Measured properties

## Si (donor, neutral, ground state, for Bi)
Experimental results
defect level below the conduction band: 70.47 meV

## Si (donor, substitutional, ground state 1s(A1), for Sb)
Experimental results
defect level below the conduction band: 42.77 meV

## Si (donor, for P)
Experimental results
defect level below the conduction band: 45.8 meV

## Si (double donor, neutral state (0/+), ground state, for oxygen thermal donor TDD6)
Experimental results
defect level below the conduction band: 58 meV

## GaAs (donor, As site, for Te)
Experimental results
defect level below the conduction band: 5.8 meV

## SiC (P63mc, 6H, donor, deepest site, for N)
Experimental results
defect level below the conduction band: 142.4 meV

## Si (double donor, shallow B-center (Te0), thermal activation energy, for Te)
Experimental results
defect level below the conduction band: 196 meV

## ZnO (shallow donor, hydrogen bound in an oxygen vacancy, for H)
Experimental results
defect level below the conduction band: 47 meV

## Si (donor, optical ionisation energy, for Se)
Experimental results
defect level below the conduction band: 306.7 meV

## SiC (P63mc, 4H, acceptor, Ti3+, hexagonal Si site, Ti-implanted epilayer, for Ti)
Experimental results
defect level below the conduction band: 117 meV

## Ga2O3 (C2/m, β, donor, Si concentration 1.3e17 cm-3, for Si)
Experimental results
defect level below the conduction band: 30 meV

## GaAs (donor, Ga site, for Ge)
Experimental results
defect level below the conduction band: 5.937 meV

## CdF2 (shallow effective-mass donor, ionization energy, for Y)
Experimental results
defect level below the conduction band: 110 meV

## Ge (double donor, singly ionised state D+ (+/++), substitutional, for Se)
Experimental results
defect level below the conduction band: 512 meV

## GaP (for Te)
Experimental results
defect level below the conduction band: 89.8 meV

## CuInSe2 (donor, from donor-acceptor pair line, for In on Cu antisite)
Experimental results
defect level below the conduction band: 25 meV

## Si (for Ti)
Experimental results
defect level below the conduction band: 90 meV

## GaAs (donor, for Se)
Experimental results
defect level below the conduction band: 5.8 meV

## ZnO (donor, from 4/3 of 1s-2s,2p separation, forming gas annealed, for Al, 10 K)
Experimental results
defect level below the conduction band: 51 meV

## Si (donor, approximate, for P)
Experimental results
defect level below the conduction band: 44 meV

## GaAs (donor, for Si)
Experimental results
defect level below the conduction band: 6 meV

## Si (donor, valley-orbit split excited 1s(T2) state, for P)
Experimental results
defect level below the conduction band: 33.9 meV

## CdTe (donor, Te site, extrapolated from excited-state series, for F)
Experimental results
defect level below the conduction band: 13.67 meV

## SiC (R3m, 15R, donor, cubic-like site, for N)
Experimental results
defect level below the conduction band: 112 meV

## ZnO (wurtzite, shallow donor, activation energy, for Zn interstitial)
Experimental results
defect level below the conduction band: 51 meV

## GaAs (donor, Ga site, for Sn)
Experimental results
defect level below the conduction band: 6 meV

## InSb (zincblende, donor, Sb site, 1s ground state, for Te)
Experimental results
defect level below the conduction band: 0.6 meV

## Ge (substitutional donor, for Sb)
Experimental results
defect level below the conduction band: 10.29 meV

## Si (donor, substitutional, at liquid-helium temperature, for Sb)
Experimental results
defect level below the conduction band: 42.5 meV

## Si (double donor, 0/+, isolated substitutional, 1s(A1) ground state, for S)
Experimental results
defect level below the conduction band: 318.32 meV

## SiC (P63mc, 6H, donor, cubic sites, N_D 3.2e18 cm-3, for N)
Experimental results
defect level below the conduction band: 112 meV

## GaP (donor, for Ge)
Experimental results
defect level below the conduction band: 201.5 meV